Values from experiment

When MgSiO3 (Pnma, perovskite, 298 K) is measured, the transverse speed of sound is 6.5 km/s.
Researchers measured LiIn (along [111], 293 K) and found that its transverse speed of sound is 1.6 km/s.
When MnSi (along [100], 6.5 K) is measured, the transverse speed of sound is 4.6 km/s.
Researchers measured Cu0.7Zn0.3 (298 K) and found that its transverse speed of sound is 2.1 km/s.
Researchers measured Ge (quasi-isotropic, 298 K) and found that its transverse speed of sound is 3.2 km/s.
Researchers measured FeS2 (Pa-3, pyrite) and found that its transverse speed of sound is 5.2 km/s.
Researchers measured KCl (sylvite, isotropic polycrystalline average) and found that its transverse speed of sound is 2.2 km/s.
Researchers measured PbMoO4 (I41/a, quasi-shear mode polarized in (001) plane) and found that its transverse speed of sound is 1.3 km/s.
Researchers measured MgO(Al2O3)3.5 (spinel, along [111], 293 K) and found that its transverse speed of sound is 5.3 km/s.
When B is measured, the transverse speed of sound is 9 km/s.
Researchers measured K2.8Li1.55Nb5.11O15 (tetragonal, Hill average of single-crystal constants, adiabatic, 298 K) and found that its transverse speed of sound is 3.8 km/s.
Researchers measured Fe2SiO4 (isotropic average, from elastic constants, 700 K) and found that its transverse speed of sound is 3.3 km/s.
Researchers measured NaBrO3 (polarised along [1-10], along [110], 298 K) and found that its transverse speed of sound is 2.4 km/s.
When YB66 (Fm-3c, at 10 MHz, along [100], 300 K) is measured, the transverse speed of sound is 7.9 km/s.
Researchers measured Mg2SiO4 (forsterite, displacement along [010], along [100]) and found that its transverse speed of sound is 5 km/s.
Researchers measured CaF2 (fluorite, polarised along [1-10], along [110], 293 K) and found that its transverse speed of sound is 4.2 km/s.